Values from experiment

In the laboratory, Fe2(SO4)3 shows a Curie-Weiss temperature of -61 K.

In the laboratory, PrZn2 (Imma, KHg2 type) shows a Curie-Weiss temperature of 14 K.

According to lab measurements, MnS2 has a Curie-Weiss temperature of -590 K.

According to lab measurements, Cu3.66Zn0.34(OH)6Cl2 (Zn-paratacamite, Curie-Weiss fit 200-340 K) has a Curie-Weiss temperature of -220 K.

According to lab measurements, HoB12 has a Curie-Weiss temperature of -11 K.

In the laboratory, Gd2Sn2O7 (Fd-3m, pyrochlore) shows a Curie-Weiss temperature of -6.6 K.

In the laboratory, NdRhPb (P-62m, ZrNiAl type, along c) shows a Curie-Weiss temperature of -1 K.

In the laboratory, EuRu2Ge2 shows a Curie-Weiss temperature of 62 K.